SiO2 (amorphous, film, LPCVD from diethylsilane, slightly oxygen rich, contains hydrogen, 298 K) by measurement -> density 2.25 g/cm³